Reported measurements

formula	resistivity (lab-measured) [μΩ cm]
Sn (heading says room temperature, text says near 0 C, along c)	13